Values from experiment

KBr (76 K) by measurement -> thermal conductivity 0.14 W/(cm K)
Bi2(SnO3)3 (ceramic, sample density 7.64 g/cm3, 408.3 K) by measurement -> thermal conductivity 0.0235 W/(cm K)